Measured properties

| compound | extinction coefficient, experimental |
|---|---|
| Ag (at 700 nm) | 4.62 |
| GaAs (at 826.6 nm, chemically polished) | 0.041 |
| Ni (film, at 633 nm, sputtered 300 nm film) | 3.71 |
| SiO2 (at 7800 nm, quartz, along c) | 0.05973 |
| Cu (at 539 nm) | 2.59 |
| Ta (at 633 nm) | 2.12 |
| Cu (yellow light) | 2.62 |
| SiO (at 92 nm) | 0.7 |